(NH4)3AsO4(H2O)3 (298.15 K) by measurement -> formation enthalpy -2166.9 kJ/mol
ZnSiO3 (298 K) by measurement -> formation enthalpy -1260 kJ/mol
Cs3NpO2Cl4 (298.15 K) by measurement -> formation enthalpy -2449.1 kJ/mol
SnBr2 (298 K) by measurement -> formation enthalpy -265.8 kJ/mol
Ti5Si3 (298 K) by measurement -> formation enthalpy -580 kJ/mol
ScCl3 (298 K) by measurement -> formation enthalpy -944.8 kJ/mol
RbCl (Fm-3m, rock-salt, 298 K) by measurement -> formation enthalpy -430.4 kJ/mol
Fe2O3 (trigonal, 293 K) by measurement -> formation enthalpy -822.2 kJ/mol
OsSe2 (298.15 K) by measurement -> formation enthalpy -120.1 kJ/mol
CuO (C2/c, tenorite, 298 K) by measurement -> formation enthalpy -156.06 kJ/mol
NaNO3 (298 K) by measurement -> formation enthalpy -467.85 kJ/mol
NaAlSi3O8 (low albite, from the elements, adjusted for consistency with phase equilibria, 298 K) by measurement -> formation enthalpy -3935.1 kJ/mol
K4P2O7(H2O)3 (tetragonal) by measurement -> formation enthalpy -4110 kJ/mol
WSi2 (298 K) by measurement -> formation enthalpy -94.1 kJ/mol
NbCl5 (monoclinic, 298 K) by measurement -> formation enthalpy -797.5 kJ/mol
Co3Sn2 (P63/mmc, NiAs type, 298 K) by measurement -> formation enthalpy -56.4 kJ/mol
NaNO3 (298 K) by measurement -> formation enthalpy -466.68 kJ/mol
ZrOBr2(H2O)8 (tetragonal, 298 K) by measurement -> formation enthalpy -3471 kJ/mol
Hg2Br2 (298 K) by measurement -> formation enthalpy -209 kJ/mol
Ca2Al4Si8O24(H2O)7 (leonhardite, 298.15 K) by measurement -> formation enthalpy -14246 kJ/mol
Cu2O (298 K) by measurement -> formation enthalpy -170 kJ/mol
Hg2SO4 (monoclinic, 298 K) by measurement -> formation enthalpy -743.1 kJ/mol
CdO (298 K) by measurement -> formation enthalpy -258 kJ/mol
NaHF2 (298 K) by measurement -> formation enthalpy -915.1 kJ/mol
Cs2SO3 (298 K) by measurement -> formation enthalpy -1134.7 kJ/mol
SiC (298 K) by measurement -> formation enthalpy -62.76 kJ/mol
Ca2SiO4 (298 K) by measurement -> formation enthalpy -2328.4 kJ/mol
H0.23VO2.5 (298 K) by measurement -> formation enthalpy -794.98 kJ/mol
Ta0.67N0.33 by measurement -> formation enthalpy -90 kJ/mol
NaAlSi2O6 (jadeite, 298 K) by measurement -> formation enthalpy -3025.1 kJ/mol
H0.93MoO3 (298 K) by measurement -> formation enthalpy -796.1 kJ/mol
FeCl2(H2O)2 (298 K) by measurement -> formation enthalpy -953.1 kJ/mol